Reported measurements

compound, source, superconducting temperature [K]
"Y0.28Nd0.16Sm0.18Eu0.18Gd0.20Ba2Cu3O7 (oxygen deficient, O7-delta)", experimental, 93
Ag7O8(BF4) (clathrate), experimental, 0.15
"Pb (film, 85 Å getter-sputtered film, deposited at -195 C)", experimental, 7.2
"HgBa2Ca2Cu3O8 (polycrystal, underdoped)", experimental, 115
"Tl2Ba2CaCu2O8 (film, zero resistance, c-axis oriented polycrystalline film on MgO)", experimental, 102
"Tl0.6Pb0.2Bi0.2Sr1.8Ba0.2Ca2Cu3O9 (P4/mmm, ceramic, Tl-1223, zero resistance, annealed at 860 °C in O2)", experimental, 122
"ScRu2 (P63/mmc, C14)", experimental, 2.3
"Tl2Ba2CaCu2O8 (I4/mmm, ceramic, 2212, zero resistance, nominal composition)", experimental, 85